Values from experiment

## SiC (P63mc, 6H, n-type, Fermi-level pinning, with Cs)
Experimental results
Schottky barrier for electrons: 0.57 eV

## GaAs (sputtered contact, as-deposited, heavily doped n-type, with Ta, 298 K)
Experimental results
Schottky barrier for electrons: 0.86 eV

## ZnO ((0001) face, Zn-terminated, n-type, with Pt)
Experimental results
Schottky barrier for electrons: 0.51 eV

## GaAs (n-type, chemically etched surface, with Mo, 300 K)
Experimental results
Schottky barrier for electrons: 0.9 eV

## GaAs (n-type, chemically etched, unannealed, in air, with Pd, 298 K)
Experimental results
Schottky barrier for electrons: 1.05 eV

## GaAs (with Al)
Experimental results
Schottky barrier for electrons: 0.74 eV

## ZnO ((11-20) face, O2 plasma treated; ideality factor 1.5, with Ag)
Experimental results
Schottky barrier for electrons: 0.84 eV

## GaAs (n-type, with Ag)
Experimental results
Schottky barrier for electrons: 1.05 eV

## GaAs ((100) face, n-type, clean surface, with Mn)
Experimental results
Schottky barrier for electrons: 0.81 eV

## Si ((111) face, intimate contact on vacuum-cleaved surface, with Pb)
Experimental results
Schottky barrier for electrons: 0.72 eV

## SiO2 (amorphous, film, with Mg)
Experimental results
Schottky barrier for electrons: 2.45 eV

## Si (direct junction without interlayer, n-type about 2 ohm cm, with W, 298 K)
Experimental results
Schottky barrier for electrons: 0.67 eV

## GaAs ((001) face, contact annealed at 325 C, onset of interfacial reaction, with Co)
Experimental results
Schottky barrier for electrons: 0.74 eV

## SiO2 (amorphous, film, relative to Al barrier set at 3.2 eV, with Au)
Experimental results
Schottky barrier for electrons: 4.1 eV

## Si ((111) face, type-A epitaxial interface, thick (700-1000 A) silicide, flat-band, with NiSi2)
Experimental results
Schottky barrier for electrons: 0.65 eV

## CdS (P63mc, wurtzite, n-type, with Au)
Experimental results
Schottky barrier for electrons: 0.76 eV